Measured properties

Task: give the experimental result for ZnO (P63mc, at 589 nm, wurtzite, 293 K).
Answer: refractive index 2

Task: give the experimental result for Mg5.11Fe1.89Si8O22F2 (at 589 nm, cummingtonite, monoclinic, least principal value).
Answer: refractive index 1.6

Q: What refractive index has been measured for Mg7Si8O22F2 (at 589 nm, least principal value)?
A: 1.6.

Q: What refractive index has been measured for (ZrO2)0.91(Y2O3)0.09 (at 632.8 nm, cubic)?
A: 2.2.

Q: What refractive index has been measured for C (diamond, 298 K)?
A: 2.4.

Q: What refractive index has been measured for Ru (at 488 nm, along c)?
A: 2.7.

Task: give the experimental result for Mg7F2Si3O12 (at 589 nm, greatest principal value).
Answer: refractive index 1.6

Q: What refractive index has been measured for Fe2(SO4)3(H2O)7 (at 589 nm, greatest principal value)?
A: 1.6.

Task: give the experimental result for AlO(OH) (at 589 nm, diaspore).
Answer: refractive index 1.8

Task: give the experimental result for NaAlSiO4 (P63, at 589 nm, nepheline, along c).
Answer: refractive index 1.5

Q: What refractive index has been measured for CaF2 (infrared optical material)?
A: 1.3.

Task: give the experimental result for Al2O3 (R-3c, at 589 nm, corundum, least principal value).
Answer: refractive index 1.8

Task: give the experimental result for Na2Ca2Si9Al6O30(H2O)8 (at 589 nm, mesolite, middle principal value, 298 K).
Answer: refractive index 1.5

Task: give the experimental result for PbCuSO4(OH)2 (at 589 nm, linarite, birefringent, single value).
Answer: refractive index 1.8

Q: What refractive index has been measured for ZnSe (F-43m, at 1000 nm, zincblende, Cr2+-doped laser crystal)?
A: 2.5.

Task: give the experimental result for HCaZn2(AsO4)2(OH) (at 589 nm, prosperite, least principal value).
Answer: refractive index 1.7